formula & method & second-harmonic coefficient [pm/V] \\
\hline
ZnSe (at 1058 nm, cubic, d36) & experiment & 31.7 \\
Ag3AsS3 (at 10600 nm, proustite, d31) & experiment & 11.3 \\
NH4H2PO4 (d36) & experiment & 0.47 \\
Ba2NaNb5O15 (d32) & experiment & -14.66 \\
RbH2AsO4 (at 694 nm, tetragonal, d36) & experiment & 0.44 \\
NaNO2 (at 1064 nm, orthorhombic, d32) & experiment & 1.89 \\
K3Li2Nb5O15 (d31) & experiment & 7.1 \\
LiNbO3 (at 1064 nm, d31) & experiment & -4.64 \\